Experimental results

| formula | elastic constant C13 [GPa], lab-measured |
|---|---|
| BeO (hexagonal) | 88.5 |
| SrMoO4 | 44.36 |
| ZnO | 118 |
| SiO2 (β-quartz, 873 K) | 32 |
| Be3Al2Si6O18 (hexagonal, 298 K) | 118.5 |
| ZnO (P63mc, zincite, constant electric field, 298 K) | 106.1 |
| AlN | 99 |
| Zn | 51.7 |
| Na2Al2Si3O10(H2O)2 (natrolite, 298 K) | 25.6 |
| KB5O8(H2O)4 (293 K) | 17.4 |
| AlN (P63mc, wurtzite) | 101 |
| HIO3 (293 K) | 11.7 |